In the laboratory, KAlSi3O8 (orthoclase, along [101]) shows a longitudinal speed of sound of 4.76 km/s. In the laboratory, ZnO (300 K) shows a longitudinal speed of sound of 6.4 km/s. In the laboratory, V (along [110], 293 K) shows a longitudinal speed of sound of 5.99 km/s. In the laboratory, KCl (Fm-3m, polycrystal, NaCl structure, derived from elastic constants and density, VRH average) shows a longitudinal speed of sound of 3.915 km/s. According to lab measurements, NaBi(MoO4)2 (I41/a, scheelite type, along [101]) has a longitudinal speed of sound of 4.04 km/s. According to lab measurements, FeS2 (Pa-3, pyrite, along [110]) has a longitudinal speed of sound of 7.78 km/s. In the laboratory, In shows a longitudinal speed of sound of 2.5 km/s. In the laboratory, Al2O3 (R-3c, ceramic, corundum) shows a longitudinal speed of sound of 10.52 km/s. According to lab measurements, Ba2NaNb5O15 (along c) has a longitudinal speed of sound of 6.15 km/s. In the laboratory, Mg2SnO4 (Fd-3m, polycrystal, spinel) shows a longitudinal speed of sound of 6.83 km/s. In the laboratory, Mg2SiO4 (forsterite, along [010]) shows a longitudinal speed of sound of 7.872 km/s. In the laboratory, TlBr (Pm-3m, CsCl type, Hill average of single-crystal constants, 300 K) shows a longitudinal speed of sound of 2.139 km/s. According to lab measurements, Ni (along [111], 293 K) has a longitudinal speed of sound of 6.24 km/s. According to lab measurements, ZnS (P63mc, wurtzite) has a longitudinal speed of sound of 5.868 km/s. According to lab measurements, KCl0.923Br0.077 (Fm-3m, rock salt, Hill average of single-crystal elastic constants, 298 K) has a longitudinal speed of sound of 3.861 km/s. According to lab measurements, Mg65Cu25Tb10 (amorphous) has a longitudinal speed of sound of 4.22 km/s.